Laboratory data

Researchers measured Si (Fd-3m, at 1550 nm, diamond cubic, 300 K) and found that its refractive index is 3.47.